Values from experiment

Task: give the experimental result for Ta (initial heat, per mole H2, for H2).
Answer: heat of adsorption 45 kcal/mol

Q: What heat of adsorption has been measured for W (atomically clean surface, for H2)?
A: 33 kcal/mol.

Q: What heat of adsorption has been measured for C (powder, graphite, isosteric heat, zero-coverage limit, graphitized carbon black, for D2, 114 K)?
A: 1.337 kcal/mol.

Task: give the experimental result for C (powder, graphite, graphitized carbon black Sterling MTG, isosteric, zero coverage, for C6H14).
Answer: heat of adsorption 10.4 kcal/mol

Q: What heat of adsorption has been measured for W (polycrystal, beta states, approximate value, for N2)?
A: 80 kcal/mol.

Q: What heat of adsorption has been measured for Ag ((111) face, for O)?
A: 80 kcal/mol.

Q: What heat of adsorption has been measured for Cu ((211) face, initial heat, for CO)?
A: 14.5 kcal/mol.

Q: What heat of adsorption has been measured for Cu (initial differential heat, zero-coverage limit, for C2H2)?
A: 19 kcal/mol.